WOCl4 (298 K) | lab-measured | formation enthalpy -671 kJ/mol
MnS (298 K) | lab-measured | formation enthalpy -204.2 kJ/mol
CaSeO4(H2O)2 (orthorhombic) | lab-measured | formation enthalpy -1717 kJ/mol
Sn (Fd-3m, gray, relative to white Sn, 298 K) | lab-measured | formation enthalpy -2.1 kJ/mol
FeBr3 (298 K) | lab-measured | formation enthalpy -268.2 kJ/mol
Ag2S (α, 298.15 K) | lab-measured | formation enthalpy -32.59 kJ/mol
TbO1.71 (298 K) | lab-measured | formation enthalpy -934.91 kJ/mol
Fe3P (298 K) | lab-measured | formation enthalpy -163 kJ/mol
Ag2O2 | lab-measured | formation enthalpy -24.28 kJ/mol
BF3NH3 (298 K) | lab-measured | formation enthalpy -1353.9 kJ/mol
ScN (298.15 K) | lab-measured | formation enthalpy -313.8 kJ/mol
AsI3 (298 K) | lab-measured | formation enthalpy -58 kJ/mol
(NH4)2ReCl6 | lab-measured | formation enthalpy -1056 kJ/mol
Eu2O3 (Ia-3, C-type cubic (bixbyite), 298 K) | lab-measured | formation enthalpy -1660 kJ/mol
CaMgSi2O6 (diopside, converted from high-temperature calorimetric value, 298 K) | lab-measured | formation enthalpy -3198.6 kJ/mol
SiO2 (P42/mnm, stishovite, 298 K) | lab-measured | formation enthalpy -860.7 kJ/mol